Experimental results

Task: give the experimental result for TbCo3B2 (for Tb, 18 K).
Answer: ordered moment 5.4 μB

Task: give the experimental result for NiCr2S4 (monoclinic, for Ni).
Answer: ordered moment 1.3 μB

Q: What ordered moment has been measured for Fe5Si3 (P63/mcm, Mn5Si3 type, other of two inequivalent Fe sites, for Fe)?
A: 1.6 μB.

Q: What ordered moment has been measured for CuSO4 (CuSO4 type, for Cu)?
A: 0.8 μB.

Q: What ordered moment has been measured for Np3As4 (I-43d, Th3P4 type, for Np)?
A: 1.7 μB.

Q: What ordered moment has been measured for RbNiCl3 (P63/mmc, hexagonal, for Ni, 4.2 K)?
A: 1.5 μB.

Q: What ordered moment has been measured for ZnFe2O4 (Fd-3m, spinel, extrapolated to 0 K, for Fe)?
A: 4 μB.

Task: give the experimental result for V2O3 (monoclinic, low-temperature antiferromagnetic semiconducting state, for V).
Answer: ordered moment 1.2 μB

Task: give the experimental result for Ni0.8Mn0.2 (in 20 kOe field, for Ni, 96 K).
Answer: ordered moment 0.29 μB

Task: give the experimental result for MnPt3 (atomically ordered, for Pt).
Answer: ordered moment 0.26 μB

Task: give the experimental result for FeSn (hexagonal, for Fe).
Answer: ordered moment 1.5 μB

Q: What ordered moment has been measured for NdCrO3 (orthorhombic perovskite, for Cr)?
A: 2.6 μB.

Task: give the experimental result for KFeS2 (for Fe, 4.2 K).
Answer: ordered moment 2.4 μB

Task: give the experimental result for DyCrO4 (I41/a, powder, scheelite, for Cr, 1.2 K).
Answer: ordered moment 0.99 μB

Q: What ordered moment has been measured for La0.6Sr0.4FeO2.872 (powder, quenched from 1200 C, for Fe, 298 K)?
A: 3 μB.

Task: give the experimental result for Mn (I-43m, α, approximate, averaged over sites, for Mn, 0 K).
Answer: ordered moment 0.5 μB

Task: give the experimental result for CoO (bulk, for Co).
Answer: ordered moment 3.8 μB

Task: give the experimental result for Er6Mn23 (Fm-3m, powder, Th6Mn23 type, for Er, 100 K).
Answer: ordered moment 1.4 μB

Q: What ordered moment has been measured for ErMo6S8 (Chevrel, z-component, low-temperature saturated, for Er)?
A: 3.5 μB.

Q: What ordered moment has been measured for NdFeO3 (for Fe, along a, 293 K)?
A: 3.8 μB.

Task: give the experimental result for Cr2TeO6 (P42/mnm, for Cr, 4.2 K).
Answer: ordered moment 2.5 μB

Q: What ordered moment has been measured for KCuF3 (I4/mcm, tetragonal D4h^18, for Cu, 4.2 K)?
A: 0.54 μB.

Task: give the experimental result for Eu (bcc, for Eu).
Answer: ordered moment 5.9 μB

Q: What ordered moment has been measured for Na2CoGeO4 (for Co, 1.2 K)?
A: 3 μB.

Task: give the experimental result for Nd2Fe13SiBH2.8 (P42/mnm, 8j1 site, for Fe, 2 K).
Answer: ordered moment 3 μB

Q: What ordered moment has been measured for HoNi2B2C (for Ho, 1.6 K)?
A: 8.9 μB.

Task: give the experimental result for Fe3Al (Fe site with four Fe and four Al neighbours, for Fe).
Answer: ordered moment 1.8 μB

Q: What ordered moment has been measured for CeCuSi (for Ce, in the basal plane, 2.5 K)?
A: 1.2 μB.

Task: give the experimental result for Ni3Fe (ordered alloy, for Ni).
Answer: ordered moment 0.6 μB

Task: give the experimental result for GdMo6S8 (Chevrel, z-component, low-temperature saturated, for Gd).
Answer: ordered moment 6.5 μB

Q: What ordered moment has been measured for YBa2Cu3O6.0 (plane Cu2 site, saturation value, crystal and powder, for Cu, in the basal plane)?
A: 0.61 μB.

Task: give the experimental result for Nd2Fe12Si2B (P42/mnm, 16k1 site, for Fe, 2 K).
Answer: ordered moment 2.2 μB